As measured, LiAl5O8 (spinel) is found to have a density of 3.606 g/cm³.

Cu2ZnGeSe4 (tetragonal) was studied experimentally, and its density equals 5.48 g/cm³.

As measured, Na4BeAlSi4O12Cl (I-4, tugtupite) is found to have a density of 2.3 g/cm³.

As measured, NaBePO4 (beryllonite, given as specific gravity) is found to have a density of 2.8 g/cm³.

As measured, Tl is found to have a density of 11.72 g/cm³.

As measured, SiC (α, black and green abrasive grades alike) is found to have a density of 3.2 g/cm³.

As measured, Np2O5 (P21/c, monoclinic) is found to have a density of 8.18 g/cm³.

HgS (β, metacinnabar) was studied experimentally, and its density equals 7.73 g/cm³.